Values from experiment

## Si (acceptor, -/0, interstitial, for Ti)
Measured results
defect level below the conduction band: 0.08 eV

## SiC (P63mc, 6H, irradiation-induced, n-type, for carbon vacancy)
Measured results
defect level below the conduction band: 0.5 eV